Table 5. Band gap of some solids
Material	E_g (eV)
NiS2	0.27
Cs2HgSn3S8	2.72
Sr3Sc2Cu2S2O5	3.14
TlMo6S8	0